Experimental results

- Mo2C (hexagonal, 295 to 2223 K): linear thermal expansion coefficient (experimental) 6.6 10⁻⁶/K
- CaMg(CO3)2 (R-3, dolomite, along c, 300 K): linear thermal expansion coefficient (experimental) 16 10⁻⁶/K
- TbB6 (Pm-3m, CaB6 type): linear thermal expansion coefficient (experimental) 7.8 10⁻⁶/K
- Ta (1073 K): linear thermal expansion coefficient (experimental) 7.5 10⁻⁶/K
- PbTe (altaite, 298 K): linear thermal expansion coefficient (experimental) 22 10⁻⁶/K
- Mo0.33Rh0.67 (P63/mmc, ε (hcp), 293 to 1173 K): linear thermal expansion coefficient (experimental) 8.6 10⁻⁶/K
- YAlO3 (along c, 300 K): linear thermal expansion coefficient (experimental) 8.7 10⁻⁶/K
- Al2O3 (manufacturer's data): linear thermal expansion coefficient (experimental) 6.8 10⁻⁶/K
- CaF2 (293 K): linear thermal expansion coefficient (experimental) 19 10⁻⁶/K
- Mo (273 to 673 K): linear thermal expansion coefficient (experimental) 5.6 10⁻⁶/K
- BaNdCo2O6 (double perovskite, oxygen-deficient (O6-delta), low-temperature range, 298 to 573 K): linear thermal expansion coefficient (experimental) 18 10⁻⁶/K
- As2S3 (amorphous): linear thermal expansion coefficient (experimental) 24 10⁻⁶/K
- Te (along a, 350 K): linear thermal expansion coefficient (experimental) 29 10⁻⁶/K
- Mg2SiO4 (forsterite, along b, 300 K): linear thermal expansion coefficient (experimental) 11 10⁻⁶/K
- MoSi2 (I4/mmm, C11b, along a, 300 K): linear thermal expansion coefficient (experimental) 8.2 10⁻⁶/K
- Sr (298 K): linear thermal expansion coefficient (experimental) 22 10⁻⁶/K
- NaClO3 (490 K): linear thermal expansion coefficient (experimental) 72 10⁻⁶/K
- HfW2O8 (film, cubic, mean across alpha-beta transition, film on quartz, 298 to 873 K): linear thermal expansion coefficient (experimental) -9.3 10⁻⁶/K
- Mg (polycrystal, 293 to 473 K): linear thermal expansion coefficient (experimental) 27 10⁻⁶/K
- Cr2O3 (R-3c, corundum, along a, 299 to 1273 K): linear thermal expansion coefficient (experimental) 5.9 10⁻⁶/K
- Al2O3 (sapphire, in the basal plane, 298 to 373 K): linear thermal expansion coefficient (experimental) 5.3 10⁻⁶/K
- FeS2 (Pa-3, pyrite): linear thermal expansion coefficient (experimental) 9.2 10⁻⁶/K
- Mg2SiO4 (Pnma, ceramic, forsterite, typical insulator ceramic, 298 to 573 K): linear thermal expansion coefficient (experimental) 10 10⁻⁶/K
- Al2O3 (ceramic): linear thermal expansion coefficient (experimental) 7.2 10⁻⁶/K